Mg3Al2Si3O12 is an insulator whose band gap is approximately 8.7 eV.

ZnCe6Si2S14 is a semiconductor whose band gap is about 1.8 eV.

CeIrSi3 is metallic, so its band gap is 0 eV.

The conduction band of ReSi2 lies 0.13 eV above its valence band.